Measured properties

formula & method & density [g/cm³] \\
\hline
KAlSi3O8 (C2/m, orthoclase, specific gravity of mineral) & experiment & 2.57 \\
CaAl2Si6O16(H2O)5 (goosecreekite) & experiment & 2.21 \\
CeS (cubic) & experiment & 5.98 \\
Zr (P63/mmc, hcp, commercially pure (unalloyed reactor grade and grade 702), 293 K) & experiment & 6.5 \\
TlFeS2 (raguinite, calculated from measured cell) & experiment & 6.29 \\
KMgClSO4(H2O)2.75 (kainite) & experiment & 2.132 \\
Pa (body-centered tetragonal, 298 K) & experiment & 15.42 \\
Na (Im-3m, bcc, 273 K) & experiment & 0.972 \\